The valence and conduction bands of RbI are separated by about 6.1 eV. What is the bandgap of RbC8? It has none, as it is a metal.